Values from experiment

[lab-measured] SnO2 (film, Sn 3d5/2, ALD film, C 1s reference at 285.0 eV, for Sn): core-level binding energy = 486.5 eV
[lab-measured] Cd (M5 (3d5/2), for Cd): core-level binding energy = 404 eV
[lab-measured] La (3d5/2, for La): core-level binding energy = 835.6 eV
[lab-measured] U (6p1/2, for U): core-level binding energy = 26.8 eV
[lab-measured] CuAu3 (4f5/2, for Au): core-level binding energy = 87.2 eV
[lab-measured] AlF3 (powder, α, Al 2s, referenced to Au 4f7/2 at 84 eV, for Al): core-level binding energy = 122.3 eV
[lab-measured] Ni (2p3/2, metallic component under thin transpassive oxide film, for Ni): core-level binding energy = 852.1 eV
[lab-measured] Cu0.6Pd0.4 (2p1/2, for Cu): core-level binding energy = 951.4 eV
[lab-measured] LiNbO3 (Mo 3d3/2, Mo4+ dopant; 0.5 mol% Mo, 7.2 mol% Zn codoped, for Mo): core-level binding energy = 232.5 eV
[lab-measured] CdS (film, 3d3/2, as-deposited chemical bath film, C 1s at 284.8 eV, for Cd): core-level binding energy = 411.9 eV
[lab-measured] SnO2 (3d5/2, C 1s read at 286.8 eV, for Sn): core-level binding energy = 486.7 eV
[lab-measured] TiO2 (1s, lattice oxygen, for O): core-level binding energy = 529.6 eV
[lab-measured] Sb2O4 (beta, 3d3/2, for Sb): core-level binding energy = 539.8 eV
[lab-measured] Ca5(PO4)3(OH) (film, hydroxyapatite, 1s, main component, C 1s at 284.6 eV, for O): core-level binding energy = 530.7 eV
[lab-measured] LaB6 ((001) face, 4d5/2, relative to Fermi level, for La): core-level binding energy = 104 eV
[lab-measured] NiO (1s, for O): core-level binding energy = 529.4 eV